Values from experiment

| formula | melting point [°C], lab-measured |
|---|---|
| MgAl2O4 (spinel) | 2100 |
| V | 1928 |
| Na2CaV2O7 (incongruent, to melt and NaCaVO4) | 700 |
| AgI (β, cubic) | 555.5 |
| SnBr4 | 32 |
| CsPb2.7Bi7.6Se14 (congruent) | 716 |
| AlBr3 (dimeric, approximate) | 98 |
| BaAl2O4 | 1815 |
| BaB2O4 (α) | 1095 |
| Hg (solid) | -39.2 |
| BeCl2 (approximate value) | 430 |
| Th (Im-3m, β (bcc), approximate) | 1750 |
| Li2WO4 (trigonal) | 742 |
| KBi2Cl7 | 174.5 |
| Ca(NO3)2(H2O)4 (I) | 39.7 |
| SeF6 (above 1 atm sublimation point) | -34.7 |